Laboratory data

In the laboratory, Fe2O3 (α) shows an optical gap of 2.2 eV.

In the laboratory, In2S3 (film, Sn-doped, Sn:In 1%, direct, 300 nm thick, Tauc plot) shows an optical gap of 2.8 eV.

In the laboratory, Si (amorphous, film) shows an optical gap of 1.7 eV.

In the laboratory, CuInSe2 (film, spray-pyrolysed polycrystalline film, high resistivity, optical transmission and reflection, 298 K) shows an optical gap of 1.02 eV.